Experimental results

KBr0.765I0.235 (Fm-3m, rock salt, Hill average of single-crystal constants, 300 K) was studied experimentally, and its Poisson's ratio equals 0.28.
As measured, Ti is found to have a Poisson's ratio of 0.36.
As measured, Ag (Fm-3m, fcc (A1)) is found to have a Poisson's ratio of 0.36.
Co2SiO4 (isotropic aggregate average, 300 K) was studied experimentally, and its Poisson's ratio equals 0.32.
Si was studied experimentally, and its Poisson's ratio equals 0.25.
As measured, ZrO2 (ceramic) is found to have a Poisson's ratio of 0.27.
Ti (polycrystal, commercially pure, ASTM grade 1, 298 K) was studied experimentally, and its Poisson's ratio equals 0.34.
Mo (298 K) was studied experimentally, and its Poisson's ratio equals 0.29.
As measured, CsCl (Pm-3m, CsCl type, Hill average from single-crystal constants, 298 K) is found to have a Poisson's ratio of 0.27.
Al was studied experimentally, and its Poisson's ratio equals 0.33.
BeO (ceramic, sintered, specific gravity 2.90) was studied experimentally, and its Poisson's ratio equals 0.26.
As measured, Zr (grade 702, commercial purity, 298 K) is found to have a Poisson's ratio of 0.35.